Measured properties

| composition | smallest direct gap [eV], lab-measured |
|---|---|
| Sb2Se3 (polycrystal, stoichiometric) | 1.17 |
| Si (E0' transition at zone centre, optical spectroscopy) | 3.4 |